Te2Br is a semiconductor. Its band gap is 0.6 eV.

Consider Bi2MoO6, which has a band gap of approximately 2.7 eV.